Measured properties

Co(NH3)4(CO3)(NO3)(H2O)0.5 | measured | unit cell a = 7.496 Å, b = 22.673 Å, c = 10.513 Å
K2SiF6 (Fm-3m, K2PtCl6 type) | measured | unit cell a = 8.174 Å
Na2CO3 (β, 658 K) | measured | unit cell a = 9.005 Å, b = 5.253 Å, c = 6.29 Å
Nd3Ni13B2 (P6/mmm, hexagonal) | measured | unit cell a = 5.005 Å, c = 10.904 Å
HgPd (P213, FeSi type (B20)) | measured | unit cell a = 5.22 Å
Ti0.12Au0.88 (Fm-3m, fcc) | measured | unit cell a = 4.065 Å
Zn(CN)2 (anti-cuprite type, 298 K) | measured | unit cell a = 5.905 Å
BaCoZnTi2Fe8O19 (P63/mmc, polycrystal, M-type hexaferrite (magnetoplumbite)) | measured | unit cell a = 5.873 Å, c = 23.326 Å
Li0.5Al2.5O4 (Fd-3m, spinel) | measured | unit cell a = 7.94 Å
ZnCr2O4 (Fd-3m, spinel) | measured | unit cell a = 8.327 Å
Ca8Ce21(CO3)29F21 (B13S8) | measured | unit cell a = 7.06 Å
YNi (FeB type (B27)) | measured | unit cell a = 7.12 Å, b = 4.1 Å, c = 5.51 Å
HoB4 (P4/mbm, UB4 type) | measured | unit cell a = 7.086 Å, c = 4.009 Å
Nb44Cu30Al12C14 (Fd-3m, eta (filled Ti2Ni type)) | measured | unit cell a = 11.63 Å
YbH2 (orthorhombic) | measured | unit cell a = 5.905 Å, b = 3.57 Å, c = 6.792 Å
Pu0.65U0.35 (ζ, pseudo-cubic, pseudo-cubic cell) | measured | unit cell a = 10.692 Å
Co2.61Fe0.39O4 (Fd-3m, spinel, Co-rich phase in partly spinodally decomposed sample, 298 K) | measured | unit cell a = 8.143 Å
Ti0.858V0.142 (β, bcc, composition given as 15 wt.% V) | measured | unit cell a = 3.24 Å
Li3AlP2 (orthorhombic CaF2 superstructure) | measured | unit cell a = 11.47 Å, b = 11.61 Å, c = 11.73 Å
CuAu (P4/mmm, L1_0) | measured | unit cell a = 3.968 Å, c = 3.662 Å
YFeO3 (orthorhombic perovskite (GdFeO3 type)) | measured | unit cell a = 5.282 Å, b = 5.596 Å, c = 7.605 Å
Al3Dy (P63/mmc, low-temperature, TiNi3 type) | measured | unit cell a = 6.091 Å, c = 9.533 Å
Si3N4 (α, hexagonal) | measured | unit cell a = 7.754 Å
K3BAs2 (monoclinic) | measured | unit cell a = 9.602 Å